formula & method & bulk modulus [GPa] \\
\hline
BaFCl & experiment & 62 \\
BaF2 (Fm-3m, fluorite, adiabatic, from single-crystal constants, 298 K) & experiment & 58.38 \\
AlSb (adiabatic, 298 K) & experiment & 59.2 \\
BaTe (6-coordinated) & experiment & 29.4 \\
HfB2 (derived from measured Young's and shear moduli; common value for TiB2, ZrB2 and HfB2, 1273 K) & experiment & 200 \\
Al (300 K) & experiment & 72.2 \\
Sm0.91Y0.09S (Fm-3m, polycrystal, NaCl type) & experiment & 45.67 \\
AlP & experiment & 95 \\
Ne (solid, low temperature, not extrapolated to 0 K) & experiment & 1 \\
SiO2 (quartz) & experiment & 36.4 \\
KMnF3 (Pm-3m, perovskite, isothermal, 298 K) & experiment & 63.22 \\
NaCl (isothermal, 298 K) & experiment & 23.81 \\
SiO2 (stishovite, isothermal) & experiment & 288 \\
Mg2SiO4 (wadsleyite (beta), isothermal, anhydrous) & experiment & 171 \\
PbSe (Fm-3m, clausthalite) & experiment & 54 \\
SrTiO3 & experiment & 174 \\
Nb (bcc) & experiment & 171 \\
RuO2 (P42/mnm, rutile, isothermal) & experiment & 270 \\
CaWO4 (tetragonal, adiabatic, Hill average of single-crystal elastic constants, 293 K) & experiment & 80.54 \\
CaO & experiment & 102 \\
Mg2SiO4 (olivine, adiabatic) & experiment & 129 \\
Dy (isothermal, 298 K) & experiment & 38.4 \\
LiF & experiment & 67.1 \\
PbTe (cubic, from elastic constants) & experiment & 41.3 \\
Cu (from measured C11 and C12, 298 K) & experiment & 136.2 \\
CaF2 (isothermal) & experiment & 86.3 \\
CaO (Fm-3m, rock salt, isothermal, from single-crystal elastic constants, 273 K) & experiment & 106.73 \\
Mg (P63/mmc, hcp, derived from measured elastic constants) & experiment & 35.2 \\
Zn (treated as isotropic) & experiment & 70 \\
Cu (298 K) & experiment & 135.3 \\
Re (298 K) & experiment & 360 \\
NiFe2O4 (Fd-3m, trevorite, adiabatic) & experiment & 182.3 \\